Experimental results

formula, source, linear thermal expansion coefficient [10⁻⁶/K]
"TiO2 (P42/mnm, rutile, along a, 299 to 513 K)", experimental, 7.9
Ta (103 K), experimental, 5.13
"Cu (oxygen-free copper, 293 to 573 K)", experimental, 17.7
"Mg2Si2O6 (clinoenstatite, mean from room temperature, along a)", experimental, 11.9
Ge (298 K), experimental, 5.58
"Zn (along c, 20 K)", experimental, 12.9
NaCl (300 K), experimental, 39
Al2O3 (FP fiber), experimental, 8.3
"Ca2Al2FeSi3O12(OH) (epidote, tensor component alpha33, Cartesian axes, b unique, along x3, 298 K)", experimental, 10.1
Nb (1873 K), experimental, 10.73
"Mg (in the basal plane, 293 K)", experimental, 24
"Al2O3 (ceramic, 99.5% alumina, 300 K)", experimental, 6.8
"Y0.94Tm0.06AlO3 (6 at% Tm-doped YAP, along c)", experimental, 10.54
Pb (mean up to 100 C), experimental, 28.3
"Si3N4 (ceramic, pressureless sintered, density 3.15 g/cm3, 298 to 1473 K)", experimental, 3.2
"YAlO3 (perovskite, along a)", experimental, 4.4
"Al2O3 (FP alumina fiber, along fiber axis)", experimental, 8.5
"Li6PS5Cl (F-43m, powder, argyrodite)", experimental, 34
"Ca (Fm-3m, face centered cubic, 293 K)", experimental, 22.3
Mg (>99% purity), experimental, 27
"Mg2Al4Si5O18 (ceramic, cordierite)", experimental, 2.39
La0.79Sr0.2MnO3 (oxygen content 3-delta), experimental, 10.8
"La3Ga5SiO14 (langasite, along c, 298 K)", experimental, 3.49
"Cu0.944Sn0.056 (well-annealed, 10 wt% Sn, provisional values, 293 K)", experimental, 17